Values from experiment

Q: What melting point has been measured for HfC?
A: 3800 °C.

Q: What melting point has been measured for BeB6?
A: 2300 °C.

Q: What melting point has been measured for AsF5?
A: -80.8 °C.

Task: give the experimental result for Li22Si5 (incongruent, peritectic).
Answer: melting point 628 °C

Task: give the experimental result for ReCl6.
Answer: melting point 25 °C

Q: What melting point has been measured for CrCl2?
A: 806 °C.

Q: What melting point has been measured for FeGe2?
A: 850 °C.

Q: What melting point has been measured for V (high purity)?
A: 1900 °C.

Q: What melting point has been measured for CdCe2Se4 (I-43d, Th3P4 type, congruent)?
A: 1427 °C.

Task: give the experimental result for PbF2 (approximate).
Answer: melting point 855 °C

Q: What melting point has been measured for ScNbO4?
A: 2000 °C.

Task: give the experimental result for SnF4.
Answer: melting point 442 °C